## MnSb (P63/mmc, NiAs type, for Mn-Mn)
Lab-measured results
bond length: 2.9 Å

## AgI (four-coordinate structure, for Ag-I)
Lab-measured results
bond length: 2.8 Å

## K2CuF4 (I4/mmm, K2NiF4 type, for Cu-F)
Lab-measured results
bond length: 1.9 Å

## OsS2 (for Os-S)
Lab-measured results
bond length: 2.4 Å

## SiO2 (α-quartz, mean Si-O distance in the silicate tetrahedra, for Si-O)
Lab-measured results
bond length: 1.6 Å

## K2PtF6 (for Pt-F)
Lab-measured results
bond length: 1.9 Å

## CsAu (Pm-3m, CsCl type, for Cs-Au)
Lab-measured results
bond length: 3.7 Å

## Rb2O2 (Immm, for O-O)
Lab-measured results
bond length: 1.5 Å

## MnF2 (for Mn-F)
Lab-measured results
bond length: 2.1 Å

## Dy14C4O2I24 (P-1, shortest, common octahedral/tetrahedral edge, for Dy-Dy)
Lab-measured results
bond length: 3.4 Å

## CaBr2 (rutile type, other two of the six M-X bonds, for Ca-Br)
Lab-measured results
bond length: 2.9 Å

## BaFe12O19 (M-type hexaferrite, Fe 12k site to O4, for Fe-O)
Lab-measured results
bond length: 2.1 Å